Reported measurements

As measured, LaSn3 is found to have a melting point of 1410 K.